Reported measurements

- Mo2N (Pm-3m, Fe4N type): Vickers hardness (lab-measured) 1700 kgf/mm²
- Pt0.678Rh0.322 (annealed, 298 K): Vickers hardness (lab-measured) 120 kgf/mm²
- Al84La6Ni10 (amorphous): Vickers hardness (lab-measured) 280 kgf/mm²
- MgAl2O4 (Fd-3m, ceramic, spinel, HV10, 10 kgf load, hot isostatically pressed transparent plate): Vickers hardness (lab-measured) 1277 kgf/mm²